Reported measurements

| formula | density [g/cm³], lab-measured |
|---|---|
| Ca3Fe2(SiO4)3 (Ia-3d, andradite, specific gravity, demantoid, natural gem) | 3.9 |